Experiment gives Pb3Si2O7 a melting point of 690 °C.

Experiment gives FeSi2 (α, congruent, Si-rich with Si/Fe = 2.45) a melting point of 1220 °C.

Experiment gives VC (incongruent, peritectic with graphite, carbon-deficient VC) a melting point of 2700 °C.

Experiments find that MnSiO3 (rhodonite) has a melting point of 1323 °C.

Experiment gives V (lower-purity metal) a melting point of 1860 °C.

Experiment gives HfC (face-centered cubic) a melting point of 3830 °C.

Experiments find that NbO2 (tetragonal) has a melting point of 1901 °C.

Experiment gives GaS a melting point of 970 °C.

Experiments find that AsF5 (triple point) has a melting point of -79.8 °C.

Experiments find that Ce3Ga (incongruent) has a melting point of 560 °C.

Experiments find that ZrO2 (zirconia with under 2% HfO2) has a melting point of 2715 °C.

Experiments find that Pd has a melting point of 1547 °C.